Experimental results

## AgInS2 (I-42d, chalcopyrite, low-temperature form, 298 K)
Measured results
unit cell: a = 5.83 Å, c = 11.19 Å

## Mg3Gd (P63/mmc, β'' (D019), precipitate in Mg alloy matrix)
Measured results
unit cell: a = 6.4 Å, c = 5.2 Å

## NH4La(SO4)2(H2O)4
Measured results
unit cell: a = 6.72 Å, b = 19.07 Å, c = 8.84 Å

## NiAs (P63/mmc, NiAs type)
Measured results
unit cell: a = 3.62 Å, c = 5.04 Å

## K2Sn3S7 (orthorhombic subcell)
Measured results
unit cell: a = 3.68 Å, b = 25.89 Å, c = 16.82 Å

## BiFeO3 (film, rhombohedral perovskite, annealed at 500 C; short hexagonal cell, half the usual c)
Measured results
unit cell: c = 6.93 Å

## V37Fe41Si22 (R-3, R-phase, approximate composition, hexagonal axes)
Measured results
unit cell: a = 10.79 Å, c = 19.23 Å

## Fe0.74In2.16S4 (Fd-3m, spinel)
Measured results
unit cell: a = 10.69 Å

## La2CoIrO6 (double perovskite)
Measured results
unit cell: a = 5.58 Å, b = 5.66 Å, c = 7.91 Å

## Cr2O3 (R-3c, corundum)
Measured results
unit cell: a = 4.94 Å, c = 13.57 Å

## MoS2 (R3m, 3R)
Measured results
unit cell: a = 3.16 Å, c = 18.37 Å

## Ru (ε)
Measured results
unit cell: a = 2.71 Å, c = 4.28 Å

## LiFeAs (P4/nmm, anti-PbFCl type)
Measured results
unit cell: a = 3.78 Å, c = 6.35 Å

## MgO
Measured results
unit cell: a = 4.2 Å

## MgSn(OH)6 (cubic)
Measured results
unit cell: a = 7.77 Å

## Cs2LiDyBr6 (Fm-3m, elpasolite (cubic K2NaAlF6 type))
Measured results
unit cell: a = 11.06 Å